Values from experiment

formula & method & unit cell \\
\hline
Zn(NO3)2(H2O)6 & experiment & a = 12.37 Å, b = 12.9 Å, c = 6.3 Å \\